compound	unit cell (measured)
Ba2InCoO5 (brownmillerite, orthorhombic, annealed at 850 C)	a = 5.943 Å, b = 15.81 Å, c = 5.987 Å